Measured properties

composition, source, Curie-Weiss temperature [K]
"MnO2 (P42/mnm, β (rutile), Curie-Weiss fit above the Néel temperature)", measured, -783
"CeAs (Fm-3m, NaCl type)", measured, -21
Na2NiCrF7, measured, -35
ErTiO3 (along a), measured, -20.9
CeAl2, measured, -32
Pd2MnSn (Heusler), measured, 201
"Ni (approximate, from linear 1/chi at 500-1050 C)", measured, 650
"Tb (hexagonal, in the basal plane)", measured, 239
Ho2Sn2O7 (powder), measured, 1.8
(Cr0.2V0.8)5S6 (Curie-Weiss fit with temperature-independent term), measured, -384
Fe3P, measured, 781
NdPt2, measured, 0
"USnCo (P-62m, Fe2P type)", measured, 25
"HoBa2Cu3O6.71 (orthorhombic, as grown in O2)", measured, -16
"YbNi2B2C (powder, Curie-Weiss fit above 150 K)", measured, -129.6
FeO (fcc magnetic ion lattice), measured, -570
"Rh1.6Co0.4MnSn (Fm-3m, L2_1 Heusler)", measured, 606
Fe3F8(H2O)2 (C2/m), measured, -240
"ZnMg0.5Mn0.5Fe0.5Ti0.5O4 (Fd-3m, spinel, Curie-Weiss fit 300-1300 K)", measured, -110
"NpSb (Fm-3m, NaCl type)", measured, 150
"Ho (hexagonal, along c)", measured, 73
"Pr0.7Ca0.3MnO3 (Curie-Weiss fit to high-temperature susceptibility, phase-separated state)", measured, 55
DyCo2Si2 (I4/mmm), measured, -35
PrB4 (powder), measured, 5